Experimental results

[measured] GaAs (for Cr, 1073 to 1373 K): activation energy of diffusion = 2.2 eV
[measured] Fe (Fm-3m, γ, for H, 1223 to 1664 K): activation energy of diffusion = 0.46703 eV